Values from experiment

Y3Al5O12 (ceramic, garnet, 298 K) by measurement -> thermal conductivity 10.7 W/(m K)
C (graphite, pyrolytic graphite, along c, 700 K) by measurement -> thermal conductivity 3.8 W/(m K)
SiO2 (amorphous, bulk sample, 300 K) by measurement -> thermal conductivity 1.35 W/(m K)
C (Fd-3m, film, diamond, 4 um thick CVD film, small grains, 298 K) by measurement -> thermal conductivity 700 W/(m K)
Al2O3 (ceramic, 96-99% alumina substrate) by measurement -> thermal conductivity 30 W/(m K)
As2S3 (amorphous, 323 K) by measurement -> thermal conductivity 0.21 W/(m K)
VAl11 by measurement -> thermal conductivity 21.8 W/(m K)
Ag (99.99% pure, 873 K) by measurement -> thermal conductivity 386 W/(m K)
Ge (Fd-3m, diamond cubic, 400 K) by measurement -> thermal conductivity 43.2 W/(m K)
Al2O3 (ceramic, 99.6% alumina, grain size below 1.2 um, 373 K) by measurement -> thermal conductivity 26.6 W/(m K)
CaSO4(H2O)2 (gypsum, approximate value for rock-forming mineral) by measurement -> thermal conductivity 1.3 W/(m K)
Fe (76 K) by measurement -> thermal conductivity 180 W/(m K)